Values from experiment

compound	bond length (experimental) [Å]
MnI2 (P-3m1, CdI2 type, for Mn-I)	2.92
SnCl4 (intramolecular bond in molecular crystal, for Sn-Cl)	2.279
RbCl (face-centered cubic alkali halide, for Rb-Cl)	3.27
Sm (R-3m, rhombohedral (ABABCBCAC), for Sm-Sm, 293 K)	3.588
GdSrAlO4 (apical Al-O bond of octahedron, for Al-O, along c)	1.95
Mn0.33NbS2 (P6322, for Mn-S)	2.519
LaCoO3 (R-3c, perovskite, for Co-O)	1.93
ZnS (P63mc, wurtzite, three equivalent bonds not along c, for Zn-S)	2.36